Laboratory data

## Al2O3 (ceramic, electronic substrate material, typical value)
Measured results
thermal conductivity: 25 W/(m K)

## Cu0.381Ni0.619 (composition converted from wt%, 373 K)
Measured results
thermal conductivity: 25.5 W/(m K)

## Xe (solid, free-standing crystal, 54 K)
Measured results
thermal conductivity: 0.74 W/(m K)

## Al6Si2O13 (ceramic, mullite, 11.4% porosity, 800 K)
Measured results
thermal conductivity: 3.9 W/(m K)

## Ni (film, electroplated, as deposited)
Measured results
thermal conductivity: 64 W/(m K)

## HfB2 (293 K)
Measured results
thermal conductivity: 105 W/(m K)

## Al2O3 (ceramic, α, purity above 99.97%)
Measured results
thermal conductivity: 30 W/(m K)

## SiO2 (amorphous, 773 K)
Measured results
thermal conductivity: 1.92 W/(m K)

## SiO2 (amorphous, film, low-pressure CVD, density 2120 kg/m3, 298 K)
Measured results
thermal conductivity: 0.88 W/(m K)

## KGd(WO4)2 (monoclinic, along [001])
Measured results
thermal conductivity: 3.5 W/(m K)

## Cu0.656Zn0.344 (100 K)
Measured results
thermal conductivity: 59 W/(m K)

## Fe (α, bcc)
Measured results
thermal conductivity: 75.5 W/(m K)

## SrSO4 (celestine, along a, 298 K)
Measured results
thermal conductivity: 1.7 W/(m K)

## Ti1.008S2 (polycrystal, lattice part, in-plane direction of sintered sample, in the basal plane, 660 K)
Measured results
thermal conductivity: 1.8 W/(m K)

## Pb (173 K)
Measured results
thermal conductivity: 36.9 W/(m K)

## KCl (sylvite, natural crystal, 83 K)
Measured results
thermal conductivity: 15.9 W/(m K)

## TaSe2 (film, exfoliated, 45 nm thick, approximate, in the basal plane, 300 K)
Measured results
thermal conductivity: 9 W/(m K)

## BeO (ceramic, 2% porosity, 300 K)
Measured results
thermal conductivity: 272 W/(m K)

## Bi2TeSe2 (total, n-type)
Measured results
thermal conductivity: 1.45 W/(m K)

## Si3N4 (ceramic, gas-pressure sintered at 1900 C, unseeded)
Measured results
thermal conductivity: 77 W/(m K)

## TiO2 (P42/mnm, ceramic, rutile, 773 K)
Measured results
thermal conductivity: 3.8 W/(m K)

## Co0.97Ir0.03Sb2.85As0.15 (skutterudite, 300 K)
Measured results
thermal conductivity: 2.4 W/(m K)

## Mg2Al4Si5O18 (ceramic, cordierite, sample density 2.53 g/cm3, 298 K)
Measured results
thermal conductivity: 3 W/(m K)

## Al2O3 (ceramic, 600 K)
Measured results
thermal conductivity: 16 W/(m K)

## Cu (polycrystal, pure, soft drawn, 291 K)
Measured results
thermal conductivity: 384 W/(m K)

## TlBr (316 K)
Measured results
thermal conductivity: 0.586 W/(m K)

## LiSrAlF6 (Cr-doped laser crystal)
Measured results
thermal conductivity: 3.1 W/(m K)

## LiTaO3 (trigonal)
Measured results
thermal conductivity: 4.4 W/(m K)

## Cr (bcc)
Measured results
thermal conductivity: 91.3 W/(m K)

## Ta4AlC3 (300 K)
Measured results
thermal conductivity: 38 W/(m K)

## Si (high purity, 1500 K)
Measured results
thermal conductivity: 23 W/(m K)

## Al2O3 (298 K)
Measured results
thermal conductivity: 46 W/(m K)